Values from experiment

- W (cubic, along [100], 298 K): longitudinal speed of sound (measured) 5.11 km/s
- W (isotropic average from single-crystal elastic constants, 473 K): longitudinal speed of sound (measured) 5.187 km/s
- NaF (298 K): longitudinal speed of sound (measured) 5.67 km/s
- TlPbI3 (along b): longitudinal speed of sound (measured) 1.807 km/s